Values from experiment

formula & method & density [g/cm³] \\
\hline
PtS (tetragonal, 298 K) & experiment & 10.25 \\
PbAgSb3S6 (andorite, specific gravity, natural mineral from Oruro) & experiment & 5.377 \\